Experimental results

composition, source, density [g/cm³]
Ta (99.5% pure), experimental, 16.6
Cs2(UO2)2(SO4)3 (P-421m), experimental, 4.8
"Gd3Ga5O12 (Ia-3d, garnet, specific gravity)", experimental, 7.05
CoAl2O4 (293 K), experimental, 4.37
"Ag2HgS2 (P21/c, imiterite)", experimental, 7.85
LaSi2 (body-centred tetragonal), experimental, 5.05
"Al2O3 (ceramic, dense sintered, <1% foreign phase)", experimental, 3.95
"Ba1.33Ga2.66Ti5.34O16 (ceramic, hollandite, X-ray density, nominal composition)", experimental, 4.859